Values from experiment

Experiments find that Ti50Cu25Ni22Sn3 (amorphous) has a Vickers hardness of 6.4 GPa.